Measured properties

Task: give the experimental result for Cu3SbSe4 (I-42m, permingeatite, 50 g load, natural mineral, minor As on Sb site).
Answer: Vickers hardness 234 kgf/mm²

Task: give the experimental result for Mo2C (hexagonal, microhardness).
Answer: Vickers hardness 1500 kgf/mm²